Values from experiment

formula, source, pressure derivative of the bulk modulus
"Mg3Al2Si3O12 (garnet, adiabatic)", measured, 4.9
"LiF (Fm-3m, NaCl structure, isothermal, dB_T/dP, 298 K)", measured, 5.3
TiS2, measured, 9.5
"AlN (Fm-3m, rocksalt)", measured, 3.5
"K (adiabatic modulus, isothermal pressure derivative, 298 K)", measured, 3.97
"H2O (ice VII/VIII, Birch-Murnaghan, extrapolated to zero pressure, 100 K)", measured, 4.48
"Mg2SiO4 (Pnma, olivine, adiabatic modulus, Hill average, 298 K)", measured, 4.88
"Mg1.7Fe0.22SiH0.16O4 (Fd-3m, ringwoodite, adiabatic, hydrous, 300 K)", measured, 5.3